According to lab measurements, Fe (polycrystal, 99.95% purified iron sheet, annealed) has a saturation magnetisation of 2.15 T. According to lab measurements, Y2Fe14B (293 K) has a saturation magnetisation of 1.42 T. According to lab measurements, Fe3O4 (spinel, 0 K) has a saturation magnetisation of 0.64 T. According to lab measurements, Fe3O4 (magnetite, spinel, 0 K) has a saturation magnetisation of 0.641 T. According to lab measurements, Ni78Fe22 (78-Permalloy, nominal percent composition, 293 K) has a saturation magnetisation of 1.07 T. According to lab measurements, Tm2.15Eu0.85Fe4.45Ga0.55O12 (film) has a saturation magnetisation of 0.07 T. In the laboratory, Co84W6Zr10 (amorphous) shows a saturation magnetisation of 0.72 T. According to lab measurements, Bi0.5Ca2.5Fe3.75V1.25O12 (garnet, 293 K) has a saturation magnetisation of 0.04 T.